{"formula": "TiO2 (P42/mnm, rutile, orientation average from single-crystal values, 298 K)", "source": "experimental", "thermal conductivity [W/(m K)]": 8.3}
{"formula": "CaO (ceramic, 5-10% porosity, 373 K)", "source": "experimental", "thermal conductivity [W/(m K)]": 14}
{"formula": "Ti (commercially pure, 250 K)", "source": "experimental", "thermal conductivity [W/(m K)]": 17.56}
{"formula": "Fe (100 K)", "source": "experimental", "thermal conductivity [W/(m K)]": 132}